Measured properties

composition	reflectance (experimental) [%]
Au (film, at 900 nm)	98.4
CuSe (at 470 nm, klockmannite, R'e, apparent extraordinary ray, may be oblique to c, along c)	37.4
Cu (film, at 10250 nm)	98.8
KCl (at 40000 nm, polished surface)	2
AgCN (at 63000 nm, residual-ray band)	3.2
FeO(OH) (Cmc21, at 650 nm, lepidocrocite, γ, maximum over polarisation)	15.2
Bi2Te3 (R-3m, at 400 nm, tellurobismuthite, R2 of bireflectance pair, polished section)	61.3
FeCr2O4 (chromite, approximate, visible light)	12
AgFe2S3 (at 546 nm, sternbergite, R1, minimum polarisation direction, in air)	24
Na (at 665 nm)	97.7
FeS2 (at 420 nm, marcasite, maximum)	47
Pb9As13S28 (P21, at 640 nm, liveingite, R2, maximum for polarised light)	35.8
Pt (at 7000 nm)	94.7
SiO2 (at 1060 nm, quartz, 298 K)	4
Gd (at 400 nm, smooth surface, 298 K)	52
Ta (at 1060 nm, listed for 0.9-1.1 um band)	78.5
Sb (at 546 nm, native antimony, R1, lower principal reflectance, in air)	74.4
BaCO3 (at 22000 nm, witherite, natural crystal, along c)	2.1
Ge (at 532 nm, 300 K)	50
Ag (film, at 1060 nm, evaporated and measured in high vacuum, 298 K)	99.4
Lu (at 300 nm, smooth surface, 298 K)	30
Pb9As13S28 (P21, at 400 nm, liveingite, R2, maximum for polarised light)	43
Al2O3 (at 21700 nm, reststrahlen peak maximum, 298 K)	93
Si (at 10600 nm, crystalline, typical value, 298 K)	30
Al (at 10000 nm, largest of several measurements, 300 K)	98.8
C (P63/mmc, at 700 nm, graphite, in the basal plane)	24.5
FeCr2O4 (Fd-3m, at 540 nm, chromite)	12
CuFeSe2 (Pm-3m, at 580 nm, eskebornite, R2, maximum polarisation)	35.5
W (at 9000 nm)	95
Pd2Sb (Cmc21, at 470 nm, naldrettite, R2, in air)	50.9
Pt (film, at 400 nm, freshly evaporated opaque film)	66.3
Bi2S3 (at 400 nm, bismuthinite, natural mineral, unpolarised, mean of many measurements)	42.6